Reported measurements

compound	longitudinal speed of sound (measured) [m/s]
SiO2 (α-quartz, along c)	6360
SiO2 (quartz, along a)	5740